Measured properties

- LiNbO3 (clamped, constant strain, along a): static permittivity (lab-measured) 44.9